Values from experiment

[experimental] Ni2MnGa (non-modulated tetragonal martensite): unit cell = a = 3.852 Å, c = 6.58 Å
[experimental] Bi2Sr2CaCu2O8 (film, n=2 (2212), c-axis oriented MBE film, off-stoichiometric Bi:Sr:Ca:Cu=1.70:1.93:1.93:2.35): unit cell = c = 30.9 Å
[experimental] LaAlO3 (listed as cubic cell): unit cell = a = 3.792 Å
[experimental] Na8(OH)2Se0.54Al6Si6O24 (P63, cancrinite type): unit cell = a = 12.67 Å, c = 5.165 Å
[experimental] Ag2S (high argentite, cubic): unit cell = a = 6.269 Å
[experimental] CuF2(H2O)2 (monoclinic): unit cell = a = 6.412 Å, b = 7.403 Å, c = 3.303 Å
[experimental] Ir3Zr (Pm-3m, Cu3Au type): unit cell = a = 3.943 Å
[experimental] ReOF4 (monoclinic): unit cell = a = 19.01 Å, b = 5.57 Å, c = 14.72 Å
[experimental] K4Na4Al8Si8O32(H2O)10 (powder, amicite): unit cell = c = 9.892 Å
[experimental] La0.4Ca0.6Fe0.4Mn0.6O3 (cubic): unit cell = a = 3.82 Å
[experimental] ZnSe (cubic, 300 K): unit cell = a = 5.668 Å
[experimental] Ni58.2P1.8Sn40.0 (P63/mmc, powder, Ni3Sn2 HT, InNi2 type, composition by microprobe, in multiphase sample): unit cell = a = 4.05 Å, c = 5.149 Å
[experimental] Cu (Fm-3m, powder, fcc, mean over eight powder lines): unit cell = a = 3.612 Å
[experimental] Ni55.7Fe11.9Mn7.2Ga25.2 (Fm-3m, polycrystal, L2_1 austenite, average EDS composition, minor gamma phase present): unit cell = a = 5.774 Å
[experimental] BiTaO4 (powder): unit cell = a = 5.639 Å, b = 11.776 Å, c = 4.963 Å
[experimental] Rh3V (Pm-3m, L1_2): unit cell = a = 3.795 Å
[experimental] AcPO4(H2O)0.5 (hexagonal LaPO4.1/2H2O type): unit cell = a = 7.21 Å, c = 6.64 Å
[experimental] Ne (Fm-3m, fcc, 15 K): unit cell = a = 4.47 Å
[experimental] IrI3 (AlCl3 type): unit cell = a = 6.74 Å, b = 11.75 Å, c = 6.8 Å
[experimental] CaSO4(H2O)2 (gypsum): unit cell = a = 5.678 Å, b = 15.2 Å, c = 6.52 Å
[experimental] Ni2PSn (T5, Ni2PSn type): unit cell = b = 3.589 Å
[experimental] NaY(MoO4)2 (I41/a, scheelite): unit cell = a = 5.198 Å
[experimental] B4C (hexagonal axes): unit cell = a = 5.6 Å, c = 12.12 Å
[experimental] Zn2(PO4)(OH) (tarbuttite): unit cell = a = 5.552 Å, b = 5.7 Å, c = 6.471 Å